[lab-measured] Al: pressure derivative of the bulk modulus = 4
[lab-measured] Rb: pressure derivative of the bulk modulus = 4
[lab-measured] Dy (isothermal, 298 K): pressure derivative of the bulk modulus = 5.1
[lab-measured] NaNO3 (298 K): pressure derivative of the bulk modulus = 6.6
[lab-measured] GaP: pressure derivative of the bulk modulus = 4.7
[lab-measured] CsI (Pm-3m, CsCl type, isothermal modulus, 286 K): pressure derivative of the bulk modulus = 5.5